compound	thermal conductivity (lab-measured) [W/(m K)]
Fe2O3 (hematite, 295 K)	11
C (Fd-3m, diamond, natural type IIa, approximate high value)	2500